LaH3
Band gap: 1.87 eV

LaTaON2
Band gap: 2.0 eV